Reported measurements

By experiment, one obtains for GaN (bulk, unintentionally doped, approximate) a thermal conductivity of 290 W/(m K). By experiment, one obtains for ZrSiO4 (zircon, natural mineral, along c, 311 K) a thermal conductivity of 4 W/(m K).